CdTe (highest reported, low temperature, bulk) | measured | electron mobility 140000 cm²/(V s)
ZnO (film, 1e+21 carriers per cm³, n-type, Al-doped 4.6 at.%, ALD at 250 C) | measured | electron mobility 6 cm²/(V s)